Q: What density has been measured for Ni (fcc, 298 K)?
A: 8.9 g/cm³.

Q: What density has been measured for Fe2TiO4 (ulvöspinel)?
A: 4.8 g/cm³.